Reported measurements

compound	effective paramagnetic moment (measured) [μB]
Gd2NiB10 (Pbam, for Gd)	7.31
ScMn6Sn6 (for Mn)	3.48